| formula | band gap [eV], measured |
|---|---|
| K2Au4CdS4 (orthorhombic) | 2.8 |
| Cs2SnP2Se6 (monoclinic) | 2.1 |
| GaAs (film, Be-doped, MBE-grown, photomodulated reflectance) | 1.4 |
| BiSCl | 1.9 |
| BN (hexagonal, few-layer, approximate) | 5.5 |
| NaTaO3 (powder, perovskite, solid-state synthesis at 850 C) | 4.0 |
| Si136 (type II clathrate, marginal residual Na content) | 1.9 |
| ZnS (film, chemical bath deposited, may contain O and OH) | 3.8 |
| PbSe (298 K) | 0.3 |
| AlAs (indirect, extrapolated to 0 K, 0 K) | 2.2 |
| Ba2NaNb5O15 (indirect, undoped polydomain crystal, grown from Na-poor composition, optical absorption) | 3.5 |
| TmTe (Fm-3m, absorption) | 0.2 |
| GaSb (298 K) | 0.8 |
| AlP (cubic, indirect, 300 K) | 2.5 |
| Ga0.84In0.16As0.68P0.32 (lattice-matched to GaAs) | 1.6 |
| GeBi2Te4 (0 K) | 0.2 |